According to lab measurements, Sc2O3 has a unit cell of a = 9.86 Å.